Experimental results

Measurements on Mg2SiO4 (spinel, thermodynamic, from measured Cp) yield a Grüneisen parameter of 1.2.

By experiment, one obtains for CaWO4 (tetragonal, Hill average of measured adiabatic single-crystal elastic constants, 295 K) a Grüneisen parameter of 1.1.

By experiment, one obtains for N2 (Pa-3, α, 20 K) a Grüneisen parameter of 2.1.

Measurements on Rb (from expansion, compressibility and heat capacity, 298 K) yield a Grüneisen parameter of 1.5.

By experiment, one obtains for NaCl (450 K) a Grüneisen parameter of 1.6.

By experiment, one obtains for SiO2 (α-quartz, from measured expansion, bulk modulus and heat capacity, 293 K) a Grüneisen parameter of 0.67.

Measurements on KI yield a Grüneisen parameter of 1.5.

Measurements on Ni (fcc, from expansion, compressibility and heat capacity, 298 K) yield a Grüneisen parameter of 1.9.

By experiment, one obtains for CaWO4 (tetragonal, Hill average of single-crystal elastic constants, 293 K) a Grüneisen parameter of 1.2.

By experiment, one obtains for MnF2 (P42/mnm, rutile, using Hill average bulk modulus, 300 K) a Grüneisen parameter of 0.62.

By experiment, one obtains for Sc a Grüneisen parameter of 1.

By experiment, one obtains for Mo (heat capacity taken from Debye model, 298 K) a Grüneisen parameter of 1.6.